Laboratory data

[lab-measured] GaN (P63mc, wurtzite, near the surface, 298 K): thermal conductivity = 1.8 W/(cm K)
[lab-measured] Al2O3 (ceramic, alumina substrate, 77 K): thermal conductivity = 1.5 W/(cm K)
[lab-measured] Gd (polycrystal, provisional value, 273.2 K): thermal conductivity = 0.1 W/(cm K)
[lab-measured] Mg (76 K): thermal conductivity = 2 W/(cm K)
[lab-measured] C (Fd-3m, diamond, type IIa, unirradiated, 450 K): thermal conductivity = 13 W/(cm K)
[lab-measured] Si (film, polycrystalline, n+ doped, resistivity 1.58 mohm cm, 300 K): thermal conductivity = 0.16 W/(cm K)
[lab-measured] BaTiO3 (polycrystal, 70 K): thermal conductivity = 0.18 W/(cm K)
[lab-measured] SiO2 (quartz, recommended values, high purity, in the basal plane, 600 K): thermal conductivity = 0.034 W/(cm K)
[lab-measured] C (Fd-3m, diamond, type IIb, provisional value, 373.2 K): thermal conductivity = 10 W/(cm K)
[lab-measured] ZnS (cubic, 300 K): thermal conductivity = 0.27 W/(cm K)
[lab-measured] SiC (hexagonal (α), 1273 K): thermal conductivity = 0.21 W/(cm K)
[lab-measured] Ni (purity at least 99.9%, 80 K): thermal conductivity = 1.9 W/(cm K)
[lab-measured] W (80 K): thermal conductivity = 2.6 W/(cm K)
[lab-measured] Ni3S2 (293.2 K): thermal conductivity = 0.088 W/(cm K)
[lab-measured] Fe (purity at least 99.9%, 70 K): thermal conductivity = 2 W/(cm K)
[lab-measured] Bi0.5Sb1.5Te3 (p-type): thermal conductivity = 0.013 W/(cm K)
[lab-measured] W (Im-3m, bcc, 100 K): thermal conductivity = 2.1 W/(cm K)
[lab-measured] V (1973 K): thermal conductivity = 0.51 W/(cm K)
[lab-measured] Hf (polycrystal, hcp, annealed iodide-process metal): thermal conductivity = 0.22 W/(cm K)
[lab-measured] Si (typical value, high-purity specimen, 100 K): thermal conductivity = 8.8 W/(cm K)
[lab-measured] W (high-purity specimen, 100 K): thermal conductivity = 2.1 W/(cm K)
[lab-measured] ZnS (F-43m, zincblende, 300 K): thermal conductivity = 0.27 W/(cm K)
[lab-measured] LiNbO3 (300 K): thermal conductivity = 0.042 W/(cm K)
[lab-measured] Mg2Si0.7Sn0.3 (n-type thermoelectric material, 773 K): thermal conductivity = 0.01 W/(cm K)